Measured properties

## RbBr (Fm-3m, NaCl structure, from elastic constants, elastic)
Measured results
Debye temperature: 128.5 K